Reported measurements

Al2TeO5 | experimental | melting point 1361 K
MgO | experimental | melting point 3020 K
SrMoO4 (I41/a, scheelite) | experimental | melting point 1738 K
CoSb2 (incongruent, peritectic decomposition) | experimental | melting point 1192 K
Al2O3 (approximate value) | experimental | melting point 2323 K
PbI2 (CdI2 type) | experimental | melting point 675 K
P4Se3 (γ) | experimental | melting point 522 K
CoSb2 (incongruent, peritectic) | experimental | melting point 1204 K
ZrO2 | experimental | melting point 3037 K
MgSO4(H2O)11 (meridianiite, incongruent, to MgSO4(H2O)7 and liquid) | experimental | melting point 274.95 K
AgAlSe2 | experimental | melting point 1223 K
Cu2ZnSnS4 (incongruent, peritectic (ZnS + liquid)) | experimental | melting point 1253 K